Values from experiment

composition & method & breakdown field [MV/cm] \\
\hline
SiC (3C) & experiment & 1 \\
AlN (ceramic, typical dielectric strength, depends on sample thickness and flaws) & experiment & 0.15 \\
SiC (film, 9e+16 carriers per cm³, 6H, n-type epitaxial layer, maximum field at breakdown, breakdown probably at periphery, 298 K) & experiment & 2.3 \\
SiC (P63mc, 4H, donor doping 1e17 cm-3, along c) & experiment & 3 \\